formula & method & unit cell \\
\hline
Si (cubic, 1086 K) & experiment & a = 5.446 Å \\
LiSi2N3 (orthorhombic) & experiment & a = 9.198 Å, b = 5.307 Å, c = 4.779 Å \\
Sm8(SiO4)6 (P63/m, apatite) & experiment & a = 9.497 Å, c = 6.949 Å \\
ErTc2 (P63/mmc, MgZn2 type (C14)) & experiment & a = 5.34 Å, c = 8.792 Å \\
PtCl4(SCl2)2 & experiment & a = 6.271 Å, b = 7.177 Å, c = 12.368 Å \\
ZnSe (F-43m, zincblende, 298 K) & experiment & a = 5.669 Å \\
AlOOH (diaspore) & experiment & a = 4.41 Å, b = 9.4 Å, c = 2.84 Å \\
NbSi2 (hexagonal) & experiment & a = 4.795 Å \\
Ca(OH)2 (P-3m1, portlandite) & experiment & a = 3.58 Å, c = 4.89 Å \\
Ti3Ge (I-4, Fe3P type) & experiment & a = 10.29 Å, c = 5.14 Å \\
Cs3TbF7 (cubic) & experiment & a = 9.8 Å \\
RbCrF3 (tetragonal distorted perovskite) & experiment & a = 4.347 Å, c = 4.043 Å \\
Cs2NaCrF6 (R-3m, Cs2NaCrF6 type) & experiment & a = 6.243 Å, c = 30.33 Å \\
Tm4Rh7Ge6 (Im-3m, U4Re7Si6 type) & experiment & a = 8.276 Å \\
Bi2Sr2CuO6 (film, 2201) & experiment & c = 24.3 Å \\
TiC (Fm-3m, NaCl type) & experiment & a = 4.338 Å \\
CaBe(AsO4)(OH) (bergslagite) & experiment & a = 4.882 Å, b = 7.809 Å, c = 10.127 Å \\
Pt5Al3 (orthorhombic) & experiment & a = 5.41 Å, b = 10.7 Å, c = 3.95 Å \\
Bi0.6Ce0.7O2.3 (Fm-3m, powder, fluorite, as-milled, mechanochemically synthesised) & experiment & a = 5.421 Å \\
Al0.983Zn0.017 (298 K) & experiment & a = 4.049 Å \\
Fe (Im-3m, film, bcc, out-of-plane, electrodeposited on GaAs at 64 C) & experiment & a = 2.865 Å \\
MnSb (NiAs type) & experiment & a = 4.128 Å, c = 5.796 Å \\
Ni10P3Sn5 (powder, T3, triclinic Ni10P3Sn5 type) & experiment & b = 8.425 Å \\
Nd4GaSbS9 (orthorhombic) & experiment & a = 13.759 Å, b = 14.113 Å, c = 14.3 Å \\
Lu6Cu8Ge8 (Gd6Cu8Ge8 type) & experiment & a = 13.661 Å, b = 6.581 Å, c = 4.113 Å \\
Ti0.81Cr0.19B2 (ceramic, composition by EDX, 298 K) & experiment & a = 3.018 Å, c = 3.196 Å \\
Cu2BaSiSe4 (trigonal) & experiment & a = 6.419 Å, c = 16.083 Å \\
K6Na3Al9Si27O72(H2O)21 (P6/mmm, zeolite L) & experiment & c = 7.5 Å \\
Ca2NaH(SiO3)3 (pectolite, triclinic) & experiment & a = 7.99 Å, b = 7.04 Å, c = 7.02 Å \\
MgSiO3 (enstatite) & experiment & a = 18.23 Å, b = 8.817 Å, c = 5.181 Å \\
Fe3O4 (approximate value) & experiment & a = 8.4 Å \\
MgCu2 (Fd-3m, C15) & experiment & a = 7.048 Å \\